## Ta (Im-3m, bcc)
Lab-measured results
superconducting temperature: 4.49 K

## Ti0.7591Nb0.1802Al0.0607 (annealed 1050 C and water quenched)
Lab-measured results
superconducting temperature: 4.8 K

## YBa2Cu3O7 (polycrystal, end of transition, onset 92 K)
Lab-measured results
superconducting temperature: 90 K

## Ta0.335Nb0.335Hf0.11Zr0.11Ti0.11 (Im-3m, film, bcc)
Lab-measured results
superconducting temperature: 6.4 K

## LiTi2O4 (Fd-3m, spinel, highest value among samples)
Lab-measured results
superconducting temperature: 13.7 K

## Be (film, approximate value)
Lab-measured results
superconducting temperature: 8.4 K

## Ti0.605Zr0.395 (α^m (martensitic hcp), martensitic structure)
Lab-measured results
superconducting temperature: 1.15 K

## MoC (hexagonal)
Lab-measured results
superconducting temperature: 6.5 K

## Rb3C60
Lab-measured results
superconducting temperature: 30 K

## MgCNi3 (perovskite)
Lab-measured results
superconducting temperature: 8 K

## CaRh1.2Sn4.5 (Pr3Rh4Sn13 type, cP40)
Lab-measured results
superconducting temperature: 8.7 K

## Hg (solid, mean isotopic mass 200.6)
Lab-measured results
superconducting temperature: 4.156 K